compound & method & refractive index \\
\hline
NaK3FeCl6 (at 589 nm, middle principal value) & experiment & 1.5886 \\
LiInSe2 (at 600 nm, as-grown crystal, n_X, least principal value) & experiment & 2.4118 \\
(NH4)2TiO(SO4)2 (at 589 nm, β, only one index listed) & experiment & 1.629 \\
Lu1.8Y0.2SiO5 (C2/c, at 420 nm, Ce-doped) & experiment & 1.82 \\
CaMoO4 (at 589 nm, pawellite, along c) & experiment & 1.978 \\
BaB2O4 (at 532 nm, β, in the basal plane, 293 K) & experiment & 1.67 \\
SiC (α, wurtzite, 300 K) & experiment & 2.65 \\
NiSO4(H2O)6 (at 486 nm, retgersite (tetragonal, α), along c) & experiment & 1.493 \\
CaBePO4(OH) (at 589 nm, hydroxyl-herderite, colourless to yellow natural crystal, middle principal value) & experiment & 1.631 \\
YF3 (film, at 700 nm, polycrystalline film, average index) & experiment & 1.569 \\
SiO2 (at 627.8 nm, quartz, absolute index (relative to vacuum), in the basal plane, 1038 K) & experiment & 1.534 \\
(NH4)2Mg(CrO4)2(H2O)6 (at 589 nm, greatest principal value) & experiment & 1.6531 \\
GaAs & experiment & 3.655 \\
K4Cd2(SO4)4(H2O)3 (at 589 nm) & experiment & 1.51 \\
K2Si2O5 (at 589 nm, least principal value) & experiment & 1.503 \\
Na0.4Ca0.6Al1.6Si2.4O8 (at 589 nm, low-temperature plagioclase (labradorite), least principal value) & experiment & 1.56 \\